Q: What breakdown field has been measured for C (film, diamond, B-doped CVD layer, Pt Schottky diode)?
A: 3.1 MV/cm.

Q: What breakdown field has been measured for BN (hexagonal, approximate value)?
A: 7 MV/cm.

Task: give the experimental result for GaN (approximate value).
Answer: breakdown field 3.5 MV/cm

Q: What breakdown field has been measured for GaAs (approximate critical field)?
A: 0.4 MV/cm.

Task: give the experimental result for BaTiO3 (typical commercial dielectric, 293 K).
Answer: breakdown field 0.12 MV/cm

Task: give the experimental result for SiO2 (amorphous, film, maximum observed, approximate, thermal oxide grown on beta-SiC, about 50-100 nm thick).
Answer: breakdown field 8 MV/cm

Task: give the experimental result for ThO2 (ceramic).
Answer: breakdown field 0.053 MV/cm

Task: give the experimental result for SiC (4H, approximate critical field, doping-dependent).
Answer: breakdown field 2 MV/cm

Q: What breakdown field has been measured for Si (doping 1e17 cm-3)?
A: 0.6 MV/cm.

Q: What breakdown field has been measured for PbZrO3 (polycrystal, dense, 0.016 cm thick, 293 K)?
A: 0.079 MV/cm.

Q: What breakdown field has been measured for GaSb?
A: 0.05 MV/cm.

Q: What breakdown field has been measured for BN (ceramic, dielectric strength)?
A: 0.38 MV/cm.

Task: give the experimental result for SiC (P63mc, 6H, along c, 298 K).
Answer: breakdown field 2.5 MV/cm

Task: give the experimental result for SiC (6H, maximum reported value, 300 K).
Answer: breakdown field 5 MV/cm

Q: What breakdown field has been measured for SiO2 (amorphous, film, wet thermal oxide on SiC, highest reported)?
A: 8 MV/cm.

Q: What breakdown field has been measured for Si (300 K)?
A: 0.3 MV/cm.

Task: give the experimental result for SiC (β).
Answer: breakdown field 2 MV/cm

Q: What breakdown field has been measured for SiO2 (amorphous, fused quartz, 298 K)?
A: 1 MV/cm.

Q: What breakdown field has been measured for SiO2 (amorphous, vitreous silica, typical bulk dielectric strength, varies with thickness)?
A: 0.1 MV/cm.

Q: What breakdown field has been measured for SiO2 (amorphous, film, CVD from SiH4 + O2 at 450 C, contains hydrogen)?
A: 8 MV/cm.